Laboratory data

composition & method & linear thermal expansion coefficient [10⁻⁶/K] \\
\hline
TbBaCo3ZnO7 & experiment & 9.45 \\
Ce0.5Dy0.5O1.75 (Fm-3m, fluorite, 293 to 1473 K) & experiment & 11.77 \\
C (powder, graphite, natural graphite, along c, 288 to 1073 K) & experiment & 27 \\
Mg1.5Fe0.5Si2O6 (orthopyroxene, mean from room temperature, along c) & experiment & 13.2 \\
Mo (Im-3m, bcc, 2000 K) & experiment & 9.3 \\
Lu (along c, 1000 K) & experiment & 18 \\
Al2O3 (in the basal plane, 273 to 300 K) & experiment & 4.78 \\
Mo (bcc) & experiment & 5.2 \\
Mg (293 to 773 K) & experiment & 29.6 \\
SiO2 (low quartz, mean linear, averaged over directions, 273 to 373 K) & experiment & 12 \\
Ti (293 to 373 K) & experiment & 8 \\
Sm0.5Sr0.5CoO3 (oxygen content 3-delta) & experiment & 19.6 \\